MgB2 (polycrystal, undoped Fe-sheathed tape, minor MgO) | experimental | superconducting temperature 37.9 K
LaMo6S8 | experimental | superconducting temperature 7 K
N0.91Nb0.82Ta0.18 | experimental | superconducting temperature 10.9 K
Nb3Ge (disordered by irradiation to 6.5e19 n/cm2, partly amorphous) | experimental | superconducting temperature 3.4 K
PdTe2.3 | experimental | superconducting temperature 1.85 K
Rh5P4 (CaFe2O4 type (oP28)) | experimental | superconducting temperature 1.22 K
Y0.8Pr0.2Ba2Cu3O7 (Pmmm, polycrystal, resistive onset, oxygen content 7-δ) | experimental | superconducting temperature 77.34 K
Sr0.6La0.4Fe2As2 (synthesized at 2 GPa, 70% shielding fraction) | experimental | superconducting temperature 22 K